AlO(OH) (Cmcm, boehmite, 298 K) by measurement -> formation enthalpy -998 kJ/mol
ZnSO4 (298 K) by measurement -> formation enthalpy -983 kJ/mol
NaNO3 (298 K) by measurement -> formation enthalpy -468 kJ/mol
V2O3 (298 K) by measurement -> formation enthalpy -1220 kJ/mol
Ba3(PO4)2 (amorphous, 298 K) by measurement -> formation enthalpy -4090 kJ/mol
Na2Mg3Al2Si8O22(OH)2 (glaucophane, 298 K) by measurement -> formation enthalpy -12000 kJ/mol
PuF4 by measurement -> formation enthalpy -1780 kJ/mol
BaSiO3 (298 K) by measurement -> formation enthalpy -1620 kJ/mol
Fe(OH)2 (P-3m1, CdI2 type, 298 K) by measurement -> formation enthalpy -568 kJ/mol
MgB4 (powder, 298.15 K) by measurement -> formation enthalpy -105 kJ/mol
Ca10(PO4)6Cl2 (apatite) by measurement -> formation enthalpy -13300 kJ/mol
Al2SiO5 (andalusite, 298 K) by measurement -> formation enthalpy -2590 kJ/mol
MgCl2 (hexagonal, 298 K) by measurement -> formation enthalpy -641 kJ/mol
BaBr2(H2O) (Pnma, 298 K) by measurement -> formation enthalpy -1070 kJ/mol
SnS (Pnma, B29, 298.15 K) by measurement -> formation enthalpy -108 kJ/mol
Ag0.848Sn0.152 (ζ, 298 K) by measurement -> formation enthalpy -2.8 kJ/mol
CsNO3 (298 K) by measurement -> formation enthalpy -506 kJ/mol
NiS by measurement -> formation enthalpy -79 kJ/mol
LiCl (298 K) by measurement -> formation enthalpy -410 kJ/mol
NiSO4(H2O)7 (orthorhombic, 298 K) by measurement -> formation enthalpy -2980 kJ/mol
RbH (298 K) by measurement -> formation enthalpy -52 kJ/mol
MgV2O6 (298 K) by measurement -> formation enthalpy -2200 kJ/mol
CrF3 (298 K) by measurement -> formation enthalpy -1160 kJ/mol
LiBeF3 by measurement -> formation enthalpy -1630 kJ/mol